Measured properties

[experimental] NaAlSiO4 (at 589 nm, uniaxial form, in the basal plane): refractive index = 1.526
[experimental] MgCl2 (at 589 nm, chloromagnesite, single value): refractive index = 1.675
[experimental] Sb2S3 (film, at 1000 nm): refractive index = 3
[experimental] Al6Si2O13 (at 589 nm, mullite): refractive index = 1.641
[experimental] Hg2SO4 (at 589 nm, middle principal value): refractive index = 1.81
[experimental] Na2Mg(SO4)2(H2O)4 (at 589 nm, least principal value): refractive index = 1.4826
[experimental] Na3AlF6 (at 589 nm, cryolite, monoclinic, least principal value): refractive index = 1.3385
[experimental] InSb (film, at 13900 nm): refractive index = 3.9
[experimental] MnWO4 (at 589 nm, mean index, averaged over directions): refractive index = 2.24
[experimental] AlAs (near the band gap wavelength): refractive index = 3.18
[experimental] SnO2 (at 589 nm, in the basal plane): refractive index = 2.001
[experimental] Pb5(AsO3)3Cl (at 486 nm, finnemanite, in the basal plane): refractive index = 2.3634
[experimental] K2Na4Y2Si16O38(H2O)10 (P21/c, at 589 nm, monteregianite-(Y), middle principal value): refractive index = 1.513
[experimental] LiNbO3 (visible): refractive index = 2.25
[experimental] CaAl2(CO3)2(OH)4(H2O)6 (at 589 nm, para-alumohydrocalcite, middle principal value): refractive index = 1.492
[experimental] KTaO3 (at 623 nm, cubic): refractive index = 2.24
[experimental] Al2O3 (at 589.3 nm, sapphire, along c, 293 K): refractive index = 1.7604
[experimental] CaSO4 (Cmcm, at 589 nm, anhydrite, middle principal value, 291 K): refractive index = 1.5755
[experimental] SiO2 (at 589 nm, cristobalite, average index): refractive index = 1.49
[experimental] HgS (at 589 nm, cinnabar, along c): refractive index = 3.25
[experimental] CuAl6(PO4)4(OH)8(H2O)4 (at 589 nm, turquoise, greatest principal value, 298 K): refractive index = 1.65
[experimental] Ca4Al8Si16O48(H2O)14 (at 589 nm, leonhardite, natural mineral, minor Na and K, least principal value): refractive index = 1.507
[experimental] Al3(OH)3(PO4)2(H2O)5 (at 589 nm, wavellite, least principal value): refractive index = 1.527
[experimental] Mn2NaH(SiO3)3 (at 589 nm, serandite, least principal value): refractive index = 1.68